Q: What pressure derivative of the bulk modulus has been measured for SrO (Fm-3m, rocksalt, adiabatic)?
A: 6.